NbI5 is a semiconductor with a band gap of 1.0 eV. Eg(BiOI) = 1.79 eV.